Measured properties

When LaS is measured, the superconducting temperature is 0.84 K. When YbC6 is measured, the superconducting temperature is 6.5 K. Researchers measured Zn (P63/mmc, hcp) and found that its superconducting temperature is 0.87 K. When Mo5RuTe8 (PbMo6S8 type, approximate value) is measured, the superconducting temperature is 2 K. Researchers measured MgZn (AuCd type) and found that its superconducting temperature is 0.9 K. Researchers measured Bi1.7Pb0.3Sr2Ca2Cu3O10 (ceramic, 2223, nominal composition, oxygen content 10-delta) and found that its superconducting temperature is 108 K. Researchers measured Bi2Sr2Ca0.7Y0.3Cu2O8.30 (Bi-2212) and found that its superconducting temperature is 86 K. When Tl2Ba2CuO6 (Tl-2201) is measured, the superconducting temperature is 86 K.